Measured properties

compound & method & effective paramagnetic moment [μB] \\
\hline
MnB (Pnma, FeB type, for Mn) & experiment & 2.71 \\
Gd6Br7C2 (for Gd) & experiment & 7.9 \\
NH4CrF3 (for Cr, 95 K) & experiment & 4.4 \\
CuS2 (for Cu, 4.2 to 100 K) & experiment & 0.58 \\
Na2FeO3 (for Fe, 293 K) & experiment & 4.65 \\
HoN (Fm-3m, NaCl type, for Ho) & experiment & 10.6 \\
NpSb2 (Cmce, LaSb2 type, for Np) & experiment & 2.87 \\
FeI2 (CdI2 type, for Fe) & experiment & 5.4 \\